Reported measurements

Experiments find that ZnCe (Pm-3m, CsCl type) has a unit cell of a = 3.707 Å.